Values from experiment

composition, source, band gap [eV]
"Al0.7Ga0.3As (film, indirect, p-type Ge-doped 1e18 cm-3)", lab-measured, 2.08
MnTe (hexagonal), lab-measured, 1.3
"GaN (P63mc, wurtzite, direct, Varshni fit extrapolated to 0 K, 0 K)", lab-measured, 3.51
FeAsS, lab-measured, 0.78
CuAlGaO4, lab-measured, 1.87
AgI (γ), lab-measured, 2.85
LaRhO3 (perovskite), lab-measured, 1.6
"Si (indirect, approximate value, 90 K)", lab-measured, 1.15
SnS, lab-measured, 1.0
"CdS (film, chemical bath deposited)", lab-measured, 2.4
"BaSe (Fm-3m, NaCl type, indirect, X conduction band to Γ valence band, 2 K)", lab-measured, 3.42
"SiC (P63mc, 6H, indirect, 300 K)", lab-measured, 3.08
Nd2Mo3O9, lab-measured, 2.82
"CuInS2 (film, chalcopyrite, solar cell absorber layer)", lab-measured, 1.5
AlAs, lab-measured, 2.23
Nd4InSbS9 (tetragonal), lab-measured, 2.12
"SiC (P63mc, 4H, indirect, optical absorption)", lab-measured, 3.26
GaTe (0 K), lab-measured, 1.8
"GaP (indirect, valence band top to X)", lab-measured, 2.35
PbF2 (300 K), lab-measured, 5.8
"Mg2Sn (Fm-3m, fluorite, value for 0 K, 0 K)", lab-measured, 0.36
"AlAs (indirect, 300 K)", lab-measured, 2.15
Ga3Pb2F3(Te6F2O16) (tetragonal), lab-measured, 4.2
"InSb (F-43m, zincblende, direct, approximate value)", lab-measured, 0.2
Bi2Se3 (298 K), lab-measured, 0.3
GaAs0.5Sb0.5, lab-measured, 0.81
Li2SrGeS4 (tetragonal), lab-measured, 3.75
"P (red, thermal gap, 298 K)", lab-measured, 1.5
"CdTe (F-43m, zincblende, direct)", lab-measured, 1.6
"SrO (indirect, approximate)", lab-measured, 5.7
Mg3As2 (cubic), lab-measured, 2.6
"In0.49Ga0.51P (approximate, lattice-matched to GaAs)", lab-measured, 1.9